{"formula": "FXeOSO2F", "source": "measured", "unit cell": "a = 9.88 Å, b = 10 Å, c = 10.13 Å"}
{"formula": "Pb3SO6 (γ, orthorhombic, 973 K)", "source": "measured", "unit cell": "a = 9.68 Å"}
{"formula": "BaAl2Si2O8 (celsian, 298 K)", "source": "measured", "unit cell": "a = 8.63 Å, b = 13.04 Å, c = 14.41 Å"}
{"formula": "LaRh2 (Fd-3m, C15 Cu2Mg type)", "source": "measured", "unit cell": "a = 7.64 Å"}